Reported measurements

When Fe2Hf (congruent) is measured, the melting point is 1810 °C.

Researchers measured Gd2S3 (I-43d, γ, Th3P4-defect structure) and found that its melting point is 1850 °C.

Researchers measured Fe0.95O and found that its melting point is 1374 °C.

When SrF2 is measured, the melting point is 1450 °C.

When BaMoO4 (I41/a, scheelite) is measured, the melting point is 1450 °C.

When FeCl3(H2O)6 is measured, the melting point is 37 °C.

When Al2O3 is measured, the melting point is 2072 °C.

Researchers measured Nd2Mn3(NO3)12(H2O)24 and found that its melting point is 77 °C.

Researchers measured AlCl3 (sublimes) and found that its melting point is 192 °C.

Researchers measured Fe0.475Se0.525 (maximum melting point of Fe1-xSe) and found that its melting point is 1065 °C.

When KCl (sylvite) is measured, the melting point is 775 °C.

When MnO is measured, the melting point is 1815 °C.

When NaI is measured, the melting point is 653 °C.

Researchers measured NaTaO3 and found that its melting point is 1760 °C.

Researchers measured Bi (metallic) and found that its melting point is 273 °C.

When Ni3Pb2S2 (shandite) is measured, the melting point is 792 °C.